Laboratory data

As measured, Mg1.8Fe0.2SiO4 (olivine) is found to have a density of 3.34 g/cm³.

As measured, TlBr (300 K) is found to have a density of 7.462 g/cm³.

CaBa(CO3)2 (P21/m, barytocalcite) was studied experimentally, and its density equals 3.66 g/cm³.

As measured, CoAs3 (skutterudite) is found to have a density of 6.73 g/cm³.

CaS (Fm-3m, cubic) was studied experimentally, and its density equals 2.6 g/cm³.

Co3S4 (Fd-3m, spinel) was studied experimentally, and its density equals 4.87 g/cm³.

As measured, P4O6 (monoclinic) is found to have a density of 2.13 g/cm³.

Al2Si4O10(OH)2 (pyrophyllite, printed as specific gravity) was studied experimentally, and its density equals 2.8 g/cm³.

Te was studied experimentally, and its density equals 6.15 g/cm³.

KNbO3 was studied experimentally, and its density equals 4.62 g/cm³.

As measured, CdSe (zincblende, 300 K) is found to have a density of 5.655 g/cm³.

As measured, BaGeOS2 (orthorhombic, calculated from X-ray cell) is found to have a density of 3.925 g/cm³.